Laboratory data

By experiment, one obtains for GaSb (approximate, 300 K) a hole mobility of 1400 cm²/(V s). By experiment, one obtains for Ge (impurity concentration 1e16 cm-3, 300 K) a hole mobility of 1300 cm²/(V s). Measurements on C (Fd-3m, film, diamond, doped, highly oriented film with low-angle grain boundaries, 300 K) yield a hole mobility of 165 cm²/(V s). By experiment, one obtains for InAs (approximate, depends on doping and preparation) a hole mobility of 460 cm²/(V s). By experiment, one obtains for In0.53Ga0.47As a hole mobility of 100 cm²/(V s). Measurements on CuInSe2 (film, p-type sputtered polycrystalline film, grain size 0.5-1.0 um) yield a hole mobility of 6.1 cm²/(V s). By experiment, one obtains for ZnSe (film, 2.2e+17 carriers per cm³, p-type, N-doped epilayer, Hall, 293 K) a hole mobility of 34.3 cm²/(V s). Measurements on GaSb (purest available material, drift, 300 K) yield a hole mobility of 680 cm²/(V s). Measurements on MnTe (1e+18 carriers per cm³, p-type, hole density as measured at 77 K, 77 K) yield a hole mobility of 100 cm²/(V s). By experiment, one obtains for GaSb (film, 7.8e+15 carriers per cm³, undoped p-type, MBE-grown epilayer, 300 K) a hole mobility of 950 cm²/(V s). Measurements on BaCuTeF (P4/nmm, film, 1.7e+20 carriers per cm³, polycrystalline film, 298 K) yield a hole mobility of 0.2 cm²/(V s). By experiment, one obtains for SiC (6H, average over anisotropy, Hall, 300 K) a hole mobility of 55 cm²/(V s). By experiment, one obtains for SiC (F-43m, film, 3.4e+17 carriers per cm³, 3C, p-type, TMA-doped, Si substrate removed, Hall) a hole mobility of 27.6 cm²/(V s). By experiment, one obtains for PbSe (cubic) a hole mobility of 640 cm²/(V s). Measurements on C (film, 1e+15 carriers per cm³, diamond, B-doped homoepitaxial (001) CVD film, 298 K) yield a hole mobility of 2000 cm²/(V s). Measurements on GaAs (maximum value, 300 K) yield a hole mobility of 400 cm²/(V s). Measurements on InSb (F-43m, zinc blende) yield a hole mobility of 740 cm²/(V s). By experiment, one obtains for Si (film, p-type, acceptors 1.90e19 cm-3, MBE, in-plane, drift, 300 K) a hole mobility of 65 cm²/(V s). By experiment, one obtains for MgO (1673 K) a hole mobility of 4 cm²/(V s). Measurements on InAs (guide value, pure material, 300 K) yield a hole mobility of 460 cm²/(V s). By experiment, one obtains for In0.54Ga0.46As0.92P0.08 (film, 4.1e+17 carriers per cm³, p-type, Cd-doped LPE epilayer, 300 K) a hole mobility of 76 cm²/(V s). By experiment, one obtains for ZnO (film, 1.8e+15 carriers per cm³, N-doped p-type, polycrystalline sol-gel film, as-deposited, Hall) a hole mobility of 8.85 cm²/(V s). Measurements on CoAs3 (Im-3, 6.1e+17 carriers per cm³, skutterudite, p-type, 298 K) yield a hole mobility of 3378 cm²/(V s). Measurements on PbTe (2.6e+18 carriers per cm³, p-type, Au-doped, 0.00128 at. %, Hall, 77 K) yield a hole mobility of 4000 cm²/(V s).